Laboratory data

formula & method & core-level binding energy [eV] \\
\hline
Nb (3d3/2, for Nb) & experiment & 205.5 \\
KCl (2s, for K) & experiment & 377.7 \\
CsBr (4d5/2, for Cs) & experiment & 75.7 \\
MgO (2p, for Mg) & experiment & 50.3 \\
B (1s, relative to vacuum level, for B) & experiment & 191 \\
C (graphite, 1s, for C) & experiment & 284 \\
Ga2O3 (3d, for Ga) & experiment & 20.3 \\
NaPdF4 (1s, for Na) & experiment & 1072.5 \\
Na4XeO6 (3d5/2, for Xe) & experiment & 674.1 \\
Ga2O3 (film, 3d, native oxide on GaAs, for Ga) & experiment & 20.3 \\
Pr2CuO4 (1s, main peak, approximate, for O) & experiment & 528.5 \\
Ba0.5Sr0.5TiO3 (film, perovskite, 3d3/2, perovskite-phase component, as-grown film, for Ba) & experiment & 794.2 \\
Ti2O3 (film, 1s, on oxidized NiTi, for O) & experiment & 529.6 \\
TiN (film, 2p3/2, C 1s reference 284.6 eV, for Ti) & experiment & 454.7 \\
Ni0.798Ir0.202 (4f7/2, relative to Fermi level, for Ir) & experiment & 60.4 \\
Nd0.6Sr0.4CoO3 (2p1/2, Co3+ component, for Co) & experiment & 795 \\
Lu (5s1/2, for Lu) & experiment & 57 \\
Tc (2p1/2, for Tc) & experiment & 2793 \\
CuCN (2p3/2, for Cu) & experiment & 933.1 \\
La (3d5/2, for La) & experiment & 836.1 \\
Fe (3s, for Fe) & experiment & 95 \\
U (6p1/2, for U) & experiment & 26.4 \\
Na2O (Na 2p, for Na) & experiment & 31 \\
Pb (O3 (5p3/2), for Pb) & experiment & 86 \\
RbBr (3p1/2, for Br) & experiment & 188.8 \\
La (3d5/2 main peak, for La) & experiment & 835.6 \\
EuAl2 (3d5/2, scale normalized to Eu2O3 at 1136.3 eV, for Eu) & experiment & 1126.7 \\
WC (4f7/2, for W) & experiment & 31.3 \\
CeO2 (Fm-3m, powder, fluorite, O 1s, lattice oxygen, for O) & experiment & 529.5 \\
BaSO4 (3d5/2, for Ba) & experiment & 781 \\
Xe (solid, M5 (3d5/2), frozen solid, for Xe) & experiment & 671.3 \\
LiNi0.79Co0.1Mn0.1Cr0.01O2 (2p3/2, fitted Mn2+ component, C 1s = 284.6 eV, for Mn) & experiment & 641 \\